Measured properties

SiO2 (cristobalite) | experimental | density 2.348 g/cm³
As (R-3m, native arsenic, A7 rhombohedral, calculated from X-ray cell) | experimental | density 5.778 g/cm³
TeO2 (288 to 298 K) | experimental | density 5.89 g/cm³
Ba(UO2)2(PO4)2(H2O)10 (uranocircite, specific gravity of mineral) | experimental | density 3.5 g/cm³
WO2 | experimental | density 11 g/cm³
Ca (298 K) | experimental | density 1.545 g/cm³
Ba3Zn2Fe24O41 (Z-type, X-ray density) | experimental | density 5.37 g/cm³
Zr0.88Y0.24O2.12 (cubic) | experimental | density 5.9 g/cm³
CdTe (F-43m, zincblende, 300 K) | experimental | density 5.8 g/cm³
TiOBr2 (293 K) | experimental | density 3.42 g/cm³
AsS (realgar) | experimental | density 3.55 g/cm³
Ca14GaAs11 (tetragonal) | experimental | density 3.75 g/cm³
Si3N4 (ceramic, sintered, 298 K) | experimental | density 3.2 g/cm³
Sc (printed as specific gravity) | experimental | density 2.989 g/cm³
CdSe (F-43m, zincblende, 300 K) | experimental | density 5.655 g/cm³
(CaO)4(Al2O3)(H2O)19 (α1) | experimental | density 1.79 g/cm³
Rb0.69Pb3.68Bi11.31Se21 (monoclinic) | experimental | density 7.384 g/cm³
SiO | experimental | density 2.13 g/cm³
CaMoO4 (298 K) | experimental | density 4.255 g/cm³
Ag0.81Ce3SnS7 (hexagonal, 450 K) | experimental | density 5.112 g/cm³
UAl2 | experimental | density 8.137 g/cm³
Cu2HgI4 (β, cubic) | experimental | density 6.102 g/cm³
RbCd4Ga5S12 (hexagonal, calculated from X-ray cell) | experimental | density 4.085 g/cm³
MnPb3H(AsO3)3 (Pc, trigonite, X-ray density from cell, brown material, cell contents probable) | experimental | density 6.33 g/cm³